Reported measurements

formula	unit cell (measured)
KVO3 (orthorhombic cell, Pmab setting)	a = 5.7 Å, b = 10.82 Å, c = 5.22 Å
Re (P63/mmc, hcp)	a = 2.761 Å, c = 4.458 Å
Zr0.97Nd0.015Ce0.015SiO3.9925 (I41/amd, ceramic, zircon)	a = 6.604 Å, c = 5.98 Å
SrTiO3 (perovskite, cubic or pseudocubic cell, 298 K)	a = 3.905 Å
FeAl2(SO4)4(H2O)22 (halotrichite)	b = 24.29 Å, c = 6.179 Å
NiAl (Pm-3m, CsCl type)	a = 2.865 Å
CoFe2O4 (Fd-3m, H1_1 (spinel type))	a = 8.4 Å
K2Mn(SO4)2(H2O)1.5 (monoclinic)	a = 19.5 Å, b = 9.72 Å, c = 9.63 Å
ZrSiO4 (I41/a, scheelite)	a = 4.712 Å
Al2S3 (hexagonal)	a = 6.42 Å, c = 17.83 Å
MgLa (Pm-3m, CsCl type, 298 K)	a = 3.96 Å
Co2C (Co2N type, orthorhombic)	a = 2.896 Å
Ni2PSn (T5, Ni2PSn type)	b = 3.591 Å
CaSO4 (anhydrite)	a = 6.241 Å, b = 6.993 Å, c = 7.002 Å
Al5(CO3)(OH)13(H2O)5 (scarbroite)	a = 9.94 Å, b = 14.88 Å, c = 26.47 Å
CdSb2Te4 (orthorhombic)	a = 11.41 Å, b = 4.02 Å, c = 13.94 Å
CeBN2 (triclinic)	a = 6.583 Å, b = 6.775 Å, c = 7.73 Å
Y2Mg3Ge3O12 (garnet)	a = 12.21 Å
BeTe (F-43m, zincblende (sphalerite type))	a = 5.62 Å
ZnTe (zincblende, 298 K)	a = 6.101 Å
USiO4 (I41/amd, coffinite)	a = 6.994 Å, c = 6.263 Å
CuHoS2 (orthorhombic CuErS2 type)	a = 6.28 Å, b = 13.61 Å, c = 3.92 Å
AuAl2 (cF12)	a = 5.997 Å
BiFe0.98Mn0.02O3 (R3c, film, hexagonal axes, nominal composition, coexisting with Pnma phase)	a = 5.59 Å, c = 13.7 Å
Br2 (orthorhombic)	a = 6.68 Å
Fe0.667Ni0.333Te2 (P-3m1, CdI2 type)	a = 3.794 Å, c = 5.569 Å
BaUO3 (Pm-3m, cubic perovskite)	a = 4.4 Å
BPO4 (tetragonal, hydrothermally grown)	a = 4.338 Å, c = 6.651 Å
Ti5Te4 (Ti5Te4 type, tI18)	a = 10.16 Å, c = 3.772 Å
Cu2S (chalcocite, orthorhombic)	a = 11.848 Å, b = 27.33 Å, c = 13.497 Å
Ca2Al3O6F (powder, trigonal, hexagonal axes)	a = 17.305 Å, c = 6.992 Å
KMgCl3 (orthorhombic perovskite, Pbnm setting)	a = 6.954 Å, b = 6.971 Å, c = 9.922 Å